Laboratory data

Researchers measured Ag2FeSiS4 (monoclinic) and found that its monoclinic angle β is 90.614 °.

Researchers measured AsS (realgar, 298 K) and found that its monoclinic angle β is 106.55 °.

Researchers measured Na3.88Cs2.12U2(SiS4)2(Si2S7) (monoclinic) and found that its monoclinic angle β is 97.525 °.

When Cu2AlBO5 (distorted ludwigite type, P21/a setting) is measured, the monoclinic angle β is 97.71 °.